Measured properties

Tb (P63/mmc, alpha, hcp, 298 K) | experimental | standard entropy 74 J/(mol K)
PdS (tetragonal) | experimental | standard entropy 56 J/(mol K)
MgSeO4(H2O)6 (derived from Gibbs energy and enthalpy, 298.15 K) | experimental | standard entropy 351 J/(mol K)
FeF2 (298 K) | experimental | standard entropy 87 J/(mol K)